compound, source, reflectance [%]
"NiS (R3m, at 546 nm, millerite, along c)", lab-measured, 54.2
"Ag (at 589 nm, bulk metal surface in vacuum)", lab-measured, 95.2
"NH4Cl (at 94000 nm, solid, residual-ray band)", lab-measured, 26.3
"CuNiSbS3 (P212121, at 580 nm, lapieite, R1, polished section)", lab-measured, 34.3
"PdBi2 (C2/m, at 580 nm, froodite, R2, higher of two polarisations, natural mineral)", lab-measured, 59.6
"SbAs (R-3m, at 700 nm, stibarsen, R1 of bireflectance pair, polished section)", lab-measured, 59.6
"HgTe (coloradoite, green light, in air)", lab-measured, 33.9
"ZnCr2S4 (Fd-3m, at 580 nm, kalininite, spinel, natural mineral with minor Cu, V and Sb)", lab-measured, 35.2
"Bi (at 600 nm, polished surface, 293 K)", lab-measured, 63.5
"Ge (amorphous, at 10600 nm, typical value, 298 K)", lab-measured, 34
"Si (at 633 nm, mainly polished surfaces, 298 K)", lab-measured, 35
"Bi7Te3 (R-3m, at 700 nm, hedleyite, R1 of anisotropic polished section, natural mineral)", lab-measured, 68.8
Au (at 500 nm), lab-measured, 50
"Au (film, at 450 nm)", lab-measured, 40
"NiAs (nickeline, white light, in air, polished section)", lab-measured, 50.5
"NH4Br (at 33000 nm, solid, residual-ray band)", lab-measured, 3.8